## KNbO3 (orthorhombic, d32)
Experimental results
second-harmonic coefficient: -13 pm/V

## InP (at 1058 nm, cubic, d14)
Experimental results
second-harmonic coefficient: 167 pm/V

## KH2AsO4 (at 694.3 nm, d36, measured relative to KDP)
Experimental results
second-harmonic coefficient: 0.27 pm/V

## BiB3O6 (d231, full tensor notation)
Experimental results
second-harmonic coefficient: 2.3 pm/V

## SiO2 (at 1058.2 nm, α-quartz, chi(2)xyz, equal to 2 d14)
Experimental results
second-harmonic coefficient: 0.018 pm/V

## K3Li2Nb5O15 (at 1060 nm, d15)
Experimental results
second-harmonic coefficient: 6.2 pm/V

## CsB3O5 (at 1064.2 nm, d14, measured relative to d22 of BBO)
Experimental results
second-harmonic coefficient: 1 pm/V

## LiNbO3 (at 1064 nm, d33, congruent melt, Li/Nb = 0.946)
Experimental results
second-harmonic coefficient: -30 pm/V

## HgS (at 10600 nm, d11)
Experimental results
second-harmonic coefficient: 50 pm/V

## KH2PO4 (at 1064.2 nm, d36, absolute value)
Experimental results
second-harmonic coefficient: 0.38 pm/V

## TlIO3 (at 1064 nm, d33, relative to LiIO3 d33)
Experimental results
second-harmonic coefficient: 6.8 pm/V

## AgGaSe2 (at 10591 nm, d36, absolute value)
Experimental results
second-harmonic coefficient: 40 pm/V

## CsB3O5 (d14)
Experimental results
second-harmonic coefficient: 1.1 pm/V

## LiNbO3 (at 1058 nm, d22, stoichiometric melt, Li/Nb = 1.000)
Experimental results
second-harmonic coefficient: 2.5 pm/V

## TeO2 (P41212, at 659 nm, α, d14, resonant with absorption edge)
Experimental results
second-harmonic coefficient: 4.3 pm/V

## K3Li2Nb5O15 (at 1064 nm, d33)
Experimental results
second-harmonic coefficient: 11 pm/V